| compound | refractive index, measured |
|---|---|
| Zn2SiO4 (at 589 nm, biaxial form, middle principal value) | 1.7 |
| Al (at 492 nm) | 0.68 |
| MgFe2O4 (Fd-3m, magnesioferrite, approximate, artificial) | 2.38 |
| TiO2 (at 589 nm, anatase, least principal value) | 2.488 |
| Co (at 729 nm, in the basal plane) | 2.83 |
| Na2HAsO4(H2O)12 (at 671 nm, middle principal value) | 1.4462 |
| NaPrSiO4 (at 589 nm, middle principal value) | 1.8891 |
| In2O3 (film) | 2.02 |
| InSb (F-43m, at 10600 nm, zincblende) | 3.955 |
| LiK2P3O9(H2O) (P21/c, at 589 nm, least principal value) | 1.486 |
| Al2SiO5 (Pnma, sillimanite, average index) | 1.65 |
| PbF2 (Fm-3m, at 404.656 nm, β, 291.65 K) | 1.8155 |